{"formula": "Ho (293 K)", "source": "experimental", "density [g/cm³]": 8.799}
{"formula": "Ir", "source": "experimental", "density [g/cm³]": 22.45}
{"formula": "NH4IO3 (298 K)", "source": "experimental", "density [g/cm³]": 3.42}
{"formula": "Ca(IO3)2 (monoclinic, 288 K)", "source": "experimental", "density [g/cm³]": 4.519}
{"formula": "NH4HgCl(SCN)2 (from X-ray cell)", "source": "experimental", "density [g/cm³]": 2.97}
{"formula": "Co2TiO4 (cubic crystals)", "source": "experimental", "density [g/cm³]": 5.1}
{"formula": "SeO2 (P42/mbc, downeyite)", "source": "experimental", "density [g/cm³]": 4.161}
{"formula": "Cr3Si (Pm-3n, A15)", "source": "experimental", "density [g/cm³]": 6.52}
{"formula": "Mg2SiO4 (forsterite)", "source": "experimental", "density [g/cm³]": 3.222}
{"formula": "S (α, orthorhombic, 293 K)", "source": "experimental", "density [g/cm³]": 2.06}
{"formula": "EuF3", "source": "experimental", "density [g/cm³]": 6.79}
{"formula": "(NH4)2SiF6", "source": "experimental", "density [g/cm³]": 2.15}
{"formula": "(Mn0.983Fe0.017)2O3 (Ia-3, bixbyite, from X-ray cell)", "source": "experimental", "density [g/cm³]": 5.027}
{"formula": "Na8K6Mg2Cr2B48O87(H2O)25 (iquiqueite)", "source": "experimental", "density [g/cm³]": 2.06}
{"formula": "Mn3Al2Si3O12 (spessartite garnet)", "source": "experimental", "density [g/cm³]": 4.15}
{"formula": "TiCl2 (C6)", "source": "experimental", "density [g/cm³]": 3.13}
{"formula": "Zn(BrO3)2(H2O)6 (298 K)", "source": "experimental", "density [g/cm³]": 2.57}
{"formula": "PuO2 (face-centred cubic, theoretical (X-ray) density)", "source": "experimental", "density [g/cm³]": 11.46}
{"formula": "NaAl6Sb7Te8Cl24 (triclinic, calculated from X-ray cell, 293 K)", "source": "experimental", "density [g/cm³]": 3.43}
{"formula": "La3Nb0.5Ga5.5O14 (langasite type, 298 K)", "source": "experimental", "density [g/cm³]": 5.95}
{"formula": "TmN (cubic, theoretical density)", "source": "experimental", "density [g/cm³]": 10.84}
{"formula": "FeTe2 (Pnnm, 300 K)", "source": "experimental", "density [g/cm³]": 8.094}
{"formula": "DyIn3S6 (Pbam, orthorhombic, directly measured density)", "source": "experimental", "density [g/cm³]": 4.67}
{"formula": "FeSO4(H2O) (monoclinic, 298 K)", "source": "experimental", "density [g/cm³]": 3}